Experimental results

formula, source, melting point [°C]
"CaMgSi2O6 (diopside, anhydrous)", experimental, 1391
NiS2, experimental, 1010
"TlBr (Pm-3m, CsCl type)", experimental, 456
Rh (freezing point), experimental, 1960
Tl3V8O21, experimental, 518
In2O3, experimental, 2000
Pd2Si (congruent), experimental, 1398
HCl (solid), experimental, -114.8
CrB2, experimental, 2030
AgCl, experimental, 460
NaPO3, experimental, 630
Ni3Al, experimental, 1390
CdGaInS4 (trigonal), experimental, 950
NbO2, experimental, 1915
B6Si, experimental, 1980
Te (hexagonal), experimental, 450
Na2S5, experimental, 258
"Pt (Fm-3m, fcc)", experimental, 1772
W2C (hexagonal), experimental, 2860
PuC (approximate), experimental, 1655
Al12BaO19, experimental, 1900
Nb2O5 (approximate), experimental, 1500
LiH, experimental, 690.8
Sb, experimental, 630.3